Values from experiment

- NaCl (Fm-3m, halite, at 400 MHz): static permittivity (measured) 5.6
- MgTe (P63mc, β, wurtzite): static permittivity (measured) 6.1
- K1.2Li0.8Nb2O6 (tetragonal (4mm), along c): static permittivity (measured) 100
- CaTiO3 (ceramic, perovskite, 298 K): static permittivity (measured) 160
- NaCl (table mostly at 300 K): static permittivity (measured) 5.9
- RbH2AsO4 (tetragonal, point group -42m, clamped, in the basal plane): static permittivity (measured) 39
- CaTiO3 (ceramic, approximate value, 293 K): static permittivity (measured) 160
- BeO: static permittivity (measured) 7
- K0.5Na0.5NbO3 (film, at 1 kHz, 250 nm sol-gel film on platinized Si, 298 K): static permittivity (measured) 614
- LiNbO3 (film, at 1 MHz, polycrystalline sputtered film on oxidised Si): static permittivity (measured) 28
- Pb0.16La0.56Mg0.5W0.5O3 (ceramic, microwave frequency): static permittivity (measured) 28.7
- CdS (P63mc, wurtzite, in the basal plane): static permittivity (measured) 8.37